Measured properties

Task: give the experimental result for Ca2Al2.91Fe0.09Si3O13H (clinozoisite, natural crystal, 3 mol% Fe end-member).
Answer: density 3.37 g/cm³

Task: give the experimental result for CoSeO3(H2O)2 (P21/c, powder, cobaltomenite, P21/n setting).
Answer: density 3.392 g/cm³

Task: give the experimental result for TiO2 (P42/mnm, rutile).
Answer: density 4.21 g/cm³

Task: give the experimental result for Sr3Te(Zn2Ge)Ge2O14 (trigonal, calculated from X-ray cell).
Answer: density 5.274 g/cm³

Task: give the experimental result for Cr (Im-3m, bcc, 293 K).
Answer: density 7.1 g/cm³

Task: give the experimental result for Co(IO3)2.
Answer: density 5.08 g/cm³

Q: What density has been measured for Zn (printed as specific gravity)?
A: 7.14 g/cm³.

Task: give the experimental result for Na6(SO4)2FCl (Fm-3m, sulphohalite).
Answer: density 2.505 g/cm³

Task: give the experimental result for BaSO4.
Answer: density 4.45 g/cm³

Task: give the experimental result for SmN.
Answer: density 8.495 g/cm³

Task: give the experimental result for Li2ZnGeSe4 (monoclinic, calculated from X-ray cell).
Answer: density 4.193 g/cm³

Q: What density has been measured for Zn(BrO3)2(H2O)6 (298 K)?
A: 2.57 g/cm³.

Task: give the experimental result for K2Ca(SO4)2(H2O) (syngenite).
Answer: density 2.597 g/cm³

Q: What density has been measured for In4Sn3O12 (rhombohedral, calculated from X-ray cell)?
A: 7.303 g/cm³.

Q: What density has been measured for BPO4 (high-pressure trigonal, quartz form, X-ray density)?
A: 3.069 g/cm³.

Task: give the experimental result for CaF2 (Fm-3m, fluorite, U-doped, red).
Answer: density 3.18 g/cm³

Q: What density has been measured for Na2Mg3Al2Si8O22(OH)2 (C2/m, glaucophane II)?
A: 3.03 g/cm³.

Task: give the experimental result for Ti (polycrystal, commercially pure, 99.5% Ti, annealed).
Answer: density 4.5 g/cm³

Task: give the experimental result for CeBr3 (P63/m).
Answer: density 5.2 g/cm³

Task: give the experimental result for Gd2O3 (288 to 298 K).
Answer: density 7.41 g/cm³

Task: give the experimental result for Gd2O3 (298 K).
Answer: density 7.4 g/cm³

Q: What density has been measured for Au (fc cubic, 293 K)?
A: 19.3 g/cm³.

Task: give the experimental result for Cu3(MoO4)2(OH)2 (lindgrenite).
Answer: density 4.26 g/cm³

Q: What density has been measured for PbS (Fm-3m, halite)?
A: 7.61 g/cm³.